Experimental results

| formula | hole mobility [m²/(V s)], lab-measured |
|---|---|
| Ge (pure, lattice-limited, 300 K) | 0.18 |